{"formula": "NaMg(SO4)F(H2O)2 (P21/m, at 589 nm, uklonskovite, greatest principal value)", "source": "experimental", "refractive index": 1.5}
{"formula": "Cu(UO2)2(PO4)2(H2O)12 (at 589 nm, middle principal value)", "source": "experimental", "refractive index": 1.592}
{"formula": "NH4Co(NH3)2(NO2)4 (greatest principal value)", "source": "experimental", "refractive index": 1.77}
{"formula": "SrFCl (at 589 nm, least principal value)", "source": "experimental", "refractive index": 1.627}
{"formula": "Al2SiO4F2 (at 589 nm, topaz, middle principal value)", "source": "experimental", "refractive index": 1.6308}
{"formula": "MgO (Fm-3m, at 589 nm, periclase, average index)", "source": "experimental", "refractive index": 1.74}
{"formula": "Au (film, at 3140 nm, electrolytically deposited)", "source": "experimental", "refractive index": 0.8}
{"formula": "CaTiSiO5 (at 535 nm, titanite, middle principal value)", "source": "experimental", "refractive index": 1.9316}
{"formula": "Sb2S3 (at 589 nm, stibnite, least principal value)", "source": "experimental", "refractive index": 3.194}
{"formula": "Al2O3 (R-3c, at 589 nm, corundum, natural yellow sapphire, Ceylon, in the basal plane)", "source": "experimental", "refractive index": 1.769}
{"formula": "SiC (at 590 nm, hexagonal, along c)", "source": "experimental", "refractive index": 2.693}
{"formula": "FeSi2 (film, at 12398 nm, defect CsCl, metallic phase, epitaxial on Si)", "source": "experimental", "refractive index": 8.975}
{"formula": "W (at 10000 nm, 293 K)", "source": "experimental", "refractive index": 8.25}
{"formula": "Fe9(PO4)4(OH)12 (Pbcm, at 589 nm, laubmannite, least principal value)", "source": "experimental", "refractive index": 1.84}
{"formula": "LiOH (at 589 nm, tetragonal, single value for anisotropic crystal)", "source": "experimental", "refractive index": 1.46}
{"formula": "YOF (at 589 nm, tetragonal, least principal value)", "source": "experimental", "refractive index": 1.682}
{"formula": "Cr2O3 (at 671 nm)", "source": "experimental", "refractive index": 2.5}
{"formula": "Ag (film, at 10000 nm, 298 K)", "source": "experimental", "refractive index": 10.69}
{"formula": "KH2AsO4 (tetragonal, along c)", "source": "experimental", "refractive index": 1.52}
{"formula": "K2Pb2Si2O7 (at 589 nm, hexagonal, in the basal plane)", "source": "experimental", "refractive index": 1.93}
{"formula": "ZnO (film, at 600 nm, evaporated layer)", "source": "experimental", "refractive index": 2}
{"formula": "KAlSiO4 (at 589 nm, kaliophilite, pure end member, along c)", "source": "experimental", "refractive index": 1.527}
{"formula": "(NH4)Fe3(SO4)2(OH)6 (R3m, at 589 nm, ammoniojarosite, along c)", "source": "experimental", "refractive index": 1.75}
{"formula": "KAlSi3O8 (at 589 nm, adularia, greatest principal value)", "source": "experimental", "refractive index": 1.5246}